Laboratory data

[lab-measured] La0.8K0.2Cu0.05Mn0.95O3 (powder, Mn 2p3/2, for Mn): core-level binding energy = 641.9 eV